| composition | superconducting temperature [K], measured |
|---|---|
| Nb (Im-3m, film, bcc) | 9.3 |
| HgBa2Ca2Cu3O8 (Hg-1223, maximum Tc, at optimum oxygen content) | 135 |
| Nb3Sn (approximate, onset) | 18 |
| V0.9Nb0.9Mo1.2Al0.5Ga0.5 (Pm-3n, A15) | 4.8 |
| Ba0.6K0.4BiO3 (Pm-3m, polycrystal, cubic perovskite) | 31 |
| Nb0.85Mo0.15 (bcc) | 5.85 |
| MgB2 (P6/mmm, enhanced by internal strain) | 41.8 |
| (TaNb)67(HfZrTi)22 (bcc, arc melted, nominal composition) | 7.75 |
| Bi1.6Pb0.4Sr1.8Ba0.2Ca2Cu3O10 (ceramic, 2223, nominal composition, oxygen content not determined, traces of 2212 phase) | 109 |
| Nb67Hf11Ti11Zr11 (Im-3m, film, bcc, 30 nm thick) | 2.69 |
| GdBa2Cu3O7 | 91 |
| GeZr3 (PTi3 type) | 0.4 |
| U (γ, bcc) | 1.8 |
| Nb (film, onset (1% of transition), 99% at 9.1 K, unreacted Nb in Nb-Sn diffusion couple) | 9.3 |
| YBa2Cu3O7 (film, zero resistance, 1 um film on SrTiO3 (100), annealed at 900 C) | 91 |
| Tl2Ba2Ca2Cu3O10 (ceramic, Tl-2223, onset, about 5% other phases) | 121 |